Values from experiment

Q: What activation energy of diffusion has been measured for Ti (polycrystal, β, lower-energy term of two, for Mo, 1173 to 1873 K)?
A: 43 kcal/mol.